{"formula": "PrCo12B6 (R-3m, SrNi12B6 type, 298 K)", "source": "measured", "unit cell": "c = 7.475 Å"}
{"formula": "Ca3(SO4)(CO3)Si(OH)6(H2O)12 (P63, thaumasite)", "source": "measured", "unit cell": "a = 11.03 Å, c = 10.396 Å"}
{"formula": "MgAlMnO4 (spinel)", "source": "measured", "unit cell": "a = 8.18 Å"}
{"formula": "LaTe (Fm-3m, powder, NaCl structure)", "source": "measured", "unit cell": "a = 6.42 Å"}
{"formula": "LiMnO4(H2O)3 (H4_18 type)", "source": "measured", "unit cell": "a = 7.8 Å, c = 5.4 Å"}
{"formula": "UAs (Fm-3m, NaCl type)", "source": "measured", "unit cell": "a = 5.77 Å"}
{"formula": "WS2", "source": "measured", "unit cell": "a = 3.18 Å"}
{"formula": "Ga7Ge3Te11 (orthorhombic)", "source": "measured", "unit cell": "a = 38.903 Å, b = 4.088 Å, c = 15.373 Å"}
{"formula": "Na8(S2O3)(H2O)3Al6Si6O24 (cancrinite type)", "source": "measured", "unit cell": "a = 12.73 Å"}
{"formula": "SrS (Fm-3m, rock salt)", "source": "measured", "unit cell": "a = 6.01 Å"}
{"formula": "HoKP4O12 (monoclinic, PrNH4P4O12 type)", "source": "measured", "unit cell": "a = 7.798 Å, b = 12.31 Å, c = 10.511 Å"}
{"formula": "NH3OHCl (monoclinic)", "source": "measured", "unit cell": "a = 6.95 Å, b = 5.95 Å, c = 7.7 Å"}